Measured properties

Q: What longitudinal speed of sound has been measured for PbNb2O6 (ceramic, poled piezoelectric ceramic)?
A: 3300 m/s.

Task: give the experimental result for NaCN (Fm-3m, cubic, NaCl type (NaCN I), along [110], 293 K).
Answer: longitudinal speed of sound 3556 m/s

Q: What longitudinal speed of sound has been measured for Fe3O4 (Fd-3m, magnetite, inverse spinel, isotropic average from single-crystal constants)?
A: 7157 m/s.

Task: give the experimental result for La1.6667Yb0.3333Zr2O7 (ceramic, trace second phase, about 98% dense).
Answer: longitudinal speed of sound 6715.8 m/s

Q: What longitudinal speed of sound has been measured for C (Fd-3m, diamond, 293 K)?
A: 18350 m/s.

Task: give the experimental result for Gd9.33(SiO4)6O2 (P63/m, oxyapatite).
Answer: longitudinal speed of sound 5714 m/s

Task: give the experimental result for SiO2 (amorphous, fused silica, approximate typical value, 298 K).
Answer: longitudinal speed of sound 6000 m/s

Task: give the experimental result for LiNbO3 (along c).
Answer: longitudinal speed of sound 7200 m/s

Task: give the experimental result for Sb2Te3 (bulk reference value).
Answer: longitudinal speed of sound 2900 m/s

Task: give the experimental result for Rh (Fm-3m, fcc).
Answer: longitudinal speed of sound 6194 m/s

Task: give the experimental result for AlN (film, c-axis-oriented polycrystalline film, SiO2 membrane layer present, along c).
Answer: longitudinal speed of sound 11428 m/s

Task: give the experimental result for CoSb3 (skutterudite).
Answer: longitudinal speed of sound 4590 m/s

Q: What longitudinal speed of sound has been measured for Nb4AlC3 (413 MAX phase, average, in the basal plane)?
A: 7770 m/s.

Q: What longitudinal speed of sound has been measured for Ti2AlC (211 MAX phase)?
A: 8500 m/s.

Task: give the experimental result for H2O (ice).
Answer: longitudinal speed of sound 3840 m/s

Q: What longitudinal speed of sound has been measured for AgBiS2 (Fm-3m, cation-disordered rock salt cubic)?
A: 3047 m/s.

Q: What longitudinal speed of sound has been measured for Be (293 K)?
A: 12800 m/s.

Task: give the experimental result for C (Fd-3m, diamond, natural diamond).
Answer: longitudinal speed of sound 18200 m/s

Task: give the experimental result for FeS2 (pyrite, average for the mineral).
Answer: longitudinal speed of sound 8000 m/s

Q: What longitudinal speed of sound has been measured for KAl3Si3O10(OH)2 (muscovite, average velocity for the mineral)?
A: 5800 m/s.

Task: give the experimental result for BaSnO3 (ceramic, 95% dense).
Answer: longitudinal speed of sound 6373 m/s

Q: What longitudinal speed of sound has been measured for H2O (polycrystal, ice, natural Antarctic ice sheet, upper refracting layer, field measurement, 248.95 K)?
A: 3847 m/s.

Q: What longitudinal speed of sound has been measured for Zn4Si2O7(OH)2(H2O) (hemimorphite, near b-c plane; along = direction cosines, along [-0.013,0.250,0.968], 298 K)?
A: 5774 m/s.

Q: What longitudinal speed of sound has been measured for SiO2 (quartz, x-cut, thickness mode, along a)?
A: 5700 m/s.

Task: give the experimental result for H2O (P63/mmc, ice Ih, 257 K).
Answer: longitudinal speed of sound 3845 m/s

Task: give the experimental result for SiO2 (amorphous, fused quartz, hypersonic frequency).
Answer: longitudinal speed of sound 5804 m/s

Task: give the experimental result for Au.
Answer: longitudinal speed of sound 3100 m/s

Task: give the experimental result for Pt (polycrystal).
Answer: longitudinal speed of sound 4152 m/s

Q: What longitudinal speed of sound has been measured for Ni?
A: 5850 m/s.

Q: What longitudinal speed of sound has been measured for Y (P63/mmc, hcp)?
A: 4300 m/s.

Task: give the experimental result for Zn4Si2O7(OH)2(H2O) (hemimorphite, near a-b plane; along = direction cosines, along [0.029,-0.999,0.034], 298 K).
Answer: longitudinal speed of sound 6524 m/s

Q: What longitudinal speed of sound has been measured for Pb (bulk material)?
A: 1960 m/s.